Laboratory data

According to lab measurements, NH4F (P63mc, wurtzite) has a unit cell of a = 4.439 Å, c = 7.163 Å.

In the laboratory, Ca3Al7.7Si3P4O23.5(OH)12.1F2(H2O)8 (krásnoite, trigonal) shows a unit cell of a = 6.996 Å, c = 20.2 Å.

In the laboratory, UO2(OH)2 (powder, α) shows a unit cell of a = 10.19 Å, b = 6.92 Å, c = 4.27 Å.

According to lab measurements, Na2ZnSnS4 (tetragonal) has a unit cell of a = 6.484 Å, c = 9.134 Å.

According to lab measurements, H3OAsF6 (triclinic, 208 K) has a unit cell of a = 4.868 Å, b = 6.471 Å, c = 7.525 Å.

According to lab measurements, Pd3V (face-centred tetragonal) has a unit cell of a = 3.84 Å, c = 3.85 Å.

In the laboratory, BeO (P63mc, wurtzite) shows a unit cell of a = 2.7 Å, c = 4.384 Å.

In the laboratory, FeOOH (akaganeite (β)) shows a unit cell of a = 10.6 Å, c = 10.513 Å.

According to lab measurements, CuCrO2 (R-3m, delafossite) has a unit cell of a = 2.977 Å, c = 17.111 Å.

In the laboratory, Cd4SiS6 (monoclinic) shows a unit cell of a = 12.31 Å.

In the laboratory, PdCu (Pm-3m, skaergaardite, cubic) shows a unit cell of a = 3.001 Å.

In the laboratory, Cr0.76Zr0.05S (hexagonal Cr1-xS type) shows a unit cell of a = 3.45 Å, c = 5.78 Å.